Values from experiment

K2S2O7 (C2/c, monoclinic) | experimental | density 2.5 g/cm³
BN (hexagonal, X-ray density from cell dimensions) | experimental | density 2.3 g/cm³
Ir (299 K) | experimental | density 23 g/cm³
Rh5Ge3 (Pbam, orthorhombic) | experimental | density 11 g/cm³